Reported measurements

## Sb2Se3 (Pnma, orthorhombic, 293 K)
Lab-measured results
density: 5.89 g/cm³

## Fe7Si8O22(OH)2 (C2/m, grunerite)
Lab-measured results
density: 3.54 g/cm³

## Ag3AsS3 (R3c, proustite, specific gravity of mineral)
Lab-measured results
density: 5.55 g/cm³

## TlClO3 (hexagonal)
Lab-measured results
density: 5.5 g/cm³